| Crystal | Forbidden gap (eV) |
|---|---|
| YFeO3 | 2.6 |
| Y2S3 | 2.58 |
| YPd2B2C | 0 |
| La0.75Y0.25 | 0 |
| Rh3Y7 | 0 |
| YB2 | 0 |